Reported measurements

K2CuF4 (tetragonal, from room-temperature elastic constants, Hill average, elastic, 298 K) by measurement -> Debye temperature 328.3 K
Dy (P63/mmc, hcp) by measurement -> Debye temperature 210 K
Bi2Te3 (calorimetric) by measurement -> Debye temperature 145 K
Ga (from data between half the Debye temperature and the Debye temperature, calorimetric) by measurement -> Debye temperature 240 K
Ti2AlC (211 MAX phase, elastic) by measurement -> Debye temperature 741 K
Ge (below 4 K) by measurement -> Debye temperature 362 K
MgO (from elastic constants extrapolated to 0 K, elastic) by measurement -> Debye temperature 946 K
SrCl2 (Fm-3m, fluorite, from Hill average velocities, elastic, 300 K) by measurement -> Debye temperature 235.7 K
CuCl (derived from elastic constants, elastic, 300 K) by measurement -> Debye temperature 141 K
Tl (Debye fit to specific heat over the temperature range, calorimetric, 23 to 301 K) by measurement -> Debye temperature 96 K
CdI2 (P-3m1, CdI2 type, Hill average from single-crystal constants, elastic, 298 K) by measurement -> Debye temperature 123.7 K
Ni (from specific heat near T = half the Debye temperature, calorimetric) by measurement -> Debye temperature 440 K
Cd (effective value at T, above true T^3 region, calorimetric, 10 K) by measurement -> Debye temperature 128 K
Sn (room temperature fit, calorimetric, 298 K) by measurement -> Debye temperature 170 K
Au (approximate value) by measurement -> Debye temperature 177 K
Sn24P19.3I8 (clathrate-I, framework Debye term, fitted with two additional Einstein terms for guest atoms, calorimetric) by measurement -> Debye temperature 265 K
Zr (hexagonal) by measurement -> Debye temperature 290 K
Mg2SiO4 (Fd-3m, spinel, Debye fit to Cp at 350-700 K, calorimetric) by measurement -> Debye temperature 1019 K
NdOs4Sb12 (skutterudite, fit with separate Einstein term for Nd, calorimetric) by measurement -> Debye temperature 255 K
CoSi (elastic) by measurement -> Debye temperature 625 K
KCl (from heat capacity at T near half theta, calorimetric) by measurement -> Debye temperature 230 K
Pt (Fm-3m, fcc, from specific heat between θ/2 and θ, calorimetric) by measurement -> Debye temperature 225 K
Si (approximate) by measurement -> Debye temperature 640 K
Ca (from low-temperature heat capacity, calorimetric) by measurement -> Debye temperature 230 K
Ba (from data between one third of the Debye temperature and the Debye temperature, resistivity) by measurement -> Debye temperature 133 K
W (mostly from very low temperature heat capacity, calorimetric) by measurement -> Debye temperature 400 K
LiBr (Fm-3m, NaCl structure, elastic, 298 K) by measurement -> Debye temperature 249 K
La0.1Co4Sb12 (filled skutterudite, nominal filling, 4.9% void occupancy found, calorimetric) by measurement -> Debye temperature 280 K
C8K (from low-temperature T^3 term, calorimetric) by measurement -> Debye temperature 234.8 K
Pr (P63/mmc, α, elastic) by measurement -> Debye temperature 144 K
As by measurement -> Debye temperature 275 K
Mg70Zn30 (amorphous, metallic glass, high-temperature limit, from second moment of generalized frequency distribution, 6 K) by measurement -> Debye temperature 329 K